Measured properties

## Fe (99.12% purity, 273 to 373 K)
Measured results
thermal conductivity: 71 W/(m K)

## W (373 K)
Measured results
thermal conductivity: 170 W/(m K)

## SiC (ceramic, α, pressureless-sintered dense commercial ceramic)
Measured results
thermal conductivity: 43 W/(m K)

## ThC (298 K)
Measured results
thermal conductivity: 28.9 W/(m K)

## BaTiO3 (ceramic, piezoelectric ceramic)
Measured results
thermal conductivity: 2.5 W/(m K)

## TaC (ceramic, hot-pressed or sintered, 298 K)
Measured results
thermal conductivity: 22.2 W/(m K)

## BeO (ceramic)
Measured results
thermal conductivity: 256 W/(m K)

## In2Te3 (α, 300 K)
Measured results
thermal conductivity: 1.122 W/(m K)

## Zr (solid at melting point, 2128 K)
Measured results
thermal conductivity: 38 W/(m K)

## U0.95Gd0.05O2 (1500 K)
Measured results
thermal conductivity: 2.35 W/(m K)

## Zn (288 K)
Measured results
thermal conductivity: 106.5 W/(m K)

## C (monolayer, graphene, supported on SiO2 substrate, in the basal plane)
Measured results
thermal conductivity: 600 W/(m K)

## InSb (lattice part, 300 K)
Measured results
thermal conductivity: 16 W/(m K)

## V2AlC (298 K)
Measured results
thermal conductivity: 48 W/(m K)

## Zr0.5Hf0.5NiSn (F-43m, half-Heusler, total, annealing study sample, 298 K)
Measured results
thermal conductivity: 4.3 W/(m K)

## Hf0.75Zr0.25NiSn0.975Sb0.025 (F-43m, half-Heusler, 298 K)
Measured results
thermal conductivity: 7.1 W/(m K)